formula, source, Young's modulus [GPa]
SiC (particulate reinforcement), measured, 400
"Pd (99.9% purity, 773 K)", measured, 117
"Au (fcc, annealed at 1173 K, 293 K)", measured, 77
"P (black phosphorus, few-layer flake (phosphorene), along zigzag)", measured, 116